Reported measurements

| compound | density [g/cm³], measured |
|---|---|
| K2PbIGa7S12 (orthorhombic, calculated from X-ray cell) | 3.787 |
| Ag2F (298 K) | 8.6 |
| CaAl12O19 (theoretical (fully dense) density) | 3.79 |
| TeO2 (tetragonal, X-ray density, 298 K) | 6.018 |
| Ti2O3 | 4.59 |
| Al2Si4O10(OH)2 (P-1, pyrophyllite, from X-ray cell) | 2.814 |
| CaMgSi2O6 (C2/c, diopside) | 3.4 |
| K2Au2Sn2S6 (tetragonal, X-ray density) | 4.914 |
| MgAl2O4 (Fd-3m, spinel, calculated from cell) | 3.578 |
| Lu (hcp) | 9.835 |
| Ta (given as specific gravity) | 16.69 |
| K3UF7 (I41/amd, α', tetragonal) | 4.13 |